Values from experiment

As measured, Ge (2.5e+19 carriers per cm³, conductivity (optical) mass averaged over bands, from free-carrier susceptibility, heavily doped p-type) is found to have a hole mass of 0.3 m_e.

InAs (density-of-states, 300 K) was studied experimentally, and its hole mass equals 0.406 m_e.

As measured, CdS (P63mc, wurtzite, heavy hole, in the basal plane) is found to have a hole mass of 0.7 m_e.

CdSe (directional geometric average mass) was studied experimentally, and its hole mass equals 0.5 m_e.

As measured, Si (average weighted mass) is found to have a hole mass of 0.56 m_e.

Ge (diamond, light holes) was studied experimentally, and its hole mass equals 0.044 m_e.

CdS (300 K) was studied experimentally, and its hole mass equals 0.6 m_e.

GaSb (F-43m, zincblende, density-of-states, 300 K) was studied experimentally, and its hole mass equals 0.4 m_e.

Ge (light holes) was studied experimentally, and its hole mass equals 0.045 m_e.

As measured, InAs (heavy holes) is found to have a hole mass of 0.32 m_e.

As measured, Bi (semimetal, T-point hole pocket, in the basal plane, 4.2 K) is found to have a hole mass of 0.064 m_e.

As measured, GaSb (optical mass, upper valence band V1) is found to have a hole mass of 0.23 m_e.

As measured, ZnSe is found to have a hole mass of 0.53 m_e.

As measured, C (Fd-3m, diamond, two-band analysis neglecting split-off band, heavy holes) is found to have a hole mass of 1.1 m_e.

As measured, PtSb2 (Pa-3, cubic, first perpendicular ellipsoid mass, transverse) is found to have a hole mass of 0.098 m_e.

As measured, InP (single effective mass) is found to have a hole mass of 0.4 m_e.

PbS (low temperature, longitudinal) was studied experimentally, and its hole mass equals 0.105 m_e.

As measured, Ge (Fd-3m, diamond, light holes, 4.2 K) is found to have a hole mass of 0.044 m_e.

As measured, Ge (Fd-3m, diamond, light holes, 300 K) is found to have a hole mass of 0.043 m_e.

Si (averaged curvature mass, light holes, 300 K) was studied experimentally, and its hole mass equals 0.16 m_e.

As measured, ZnO (P63mc, wurtzite, valence bands v1 and v2) is found to have a hole mass of 0.59 m_e.

As measured, AlSb (mean value) is found to have a hole mass of 0.4 m_e.

As measured, InAs (F-43m, zincblende, light holes) is found to have a hole mass of 0.027 m_e.

As measured, GaN (average over x, y, z directions, 300 K) is found to have a hole mass of 0.6 m_e.

Bi2Te3 (band curvature mass, single valley, longitudinal, 298 K) was studied experimentally, and its hole mass equals 0.207 m_e.

As measured, AgBr (polaron mass, 111 ellipsoid, at 5 K or lower, transverse, 5 K) is found to have a hole mass of 0.79 m_e.

CdS (average over x, y, z directions, 300 K) was studied experimentally, and its hole mass equals 0.8 m_e.

InAs (low temperature, heavy holes) was studied experimentally, and its hole mass equals 0.35 m_e.

Cu2O (Pn-3m) was studied experimentally, and its hole mass equals 0.58 m_e.

As measured, PbTe (band curvature mass, transverse) is found to have a hole mass of 0.02 m_e.

AgBr (polaron mass) was studied experimentally, and its hole mass equals 1.1 m_e.

As measured, GaSb (light holes) is found to have a hole mass of 0.042 m_e.